Experimental results

Q: What Debye temperature has been measured for Pb (at T about half the Debye temperature, calorimetric)?
A: 86 K.

Q: What Debye temperature has been measured for V (from low-temperature specific heat, critically selected value, calorimetric)?
A: 399 K.